- TbAl2: magnetic order (measured) ferromagnetic
- PrMnO3 (Pnma, orthorhombic): magnetic order (measured) antiferromagnetic
- DyNi2Fe2B: magnetic order (measured) ferrimagnetic
- Tb (below Curie temperature; spiral antiferromagnetic between Curie and Neel temperatures): magnetic order (measured) ferromagnetic
- Fe3C (crystalline): magnetic order (measured) ferromagnetic
- HoMo6S8 (Chevrel phase, Ho moments): magnetic order (measured) ferromagnetic
- UPt (very weak ferromagnet): magnetic order (measured) ferromagnetic
- HoSb (1.6 K): magnetic order (measured) antiferromagnetic
- (Cr0.9Mn0.1)2GeC (weak itinerant ferromagnet): magnetic order (measured) ferromagnetic
- PrFe4As12 (Im-3, filled skutterudite, complex ferromagnetic order): magnetic order (measured) ferromagnetic
- GdAlO3 (orthorhombic): magnetic order (measured) antiferromagnetic
- Bi1.8Lu1.2Fe3.6Al1.4O12 (film, garnet, nominal composition, annealed sputtered film): magnetic order (measured) ferrimagnetic
- LuCo4B: magnetic order (measured) ferromagnetic
- La1.2Sr1.8Mn2O7 (bilayer, 10 K): magnetic order (measured) ferromagnetic
- Fe2SiO4 (Pnma, fayalite, collinear on M2, canted on M1): magnetic order (measured) antiferromagnetic
- CoO (NaCl structure, type II): magnetic order (measured) antiferromagnetic
- Nd2Co7B3 (P6/mmm): magnetic order (measured) ferromagnetic
- La2CuO4 (orthorhombic, oxygen-deficient; absent in oxygen-annealed crystal): magnetic order (measured) antiferromagnetic
- DyMn6Al6 (I4/mmm, ThMn12 type, rare-earth moments): magnetic order (measured) antiferromagnetic
- RbCoF3: magnetic order (measured) antiferromagnetic
- MnO2 (β, rutile): magnetic order (measured) antiferromagnetic
- CaV2O4 (calcium ferrite type): magnetic order (measured) antiferromagnetic
- PbFe12O19 (magnetoplumbite): magnetic order (measured) ferrimagnetic
- FeS (F-43m, cubic B3, orthorhombic below TN): magnetic order (measured) antiferromagnetic